Experimental results

| compound | ferroelectric Curie temperature [°C], lab-measured |
|---|---|
| Pb3MgNb2O9 (perovskite, relaxor, peak of diffuse Curie temperature distribution, approximate) | -12 |